Experimental results

Experiment gives Ni (hydrogen from H2 gas, dilute, for H, 358 K) a diffusion coefficient of 1.16e-08 cm²/s.

Experiment gives Fe (α, for N, 573 K) a diffusion coefficient of 5.3e-10 cm²/s.